composition	unit cell (measured)
GeTe (γ, GeSe type, Te-rich, above 50.4 at.% Te, 298 K)	a = 4.36 Å, b = 4.15 Å, c = 11.76 Å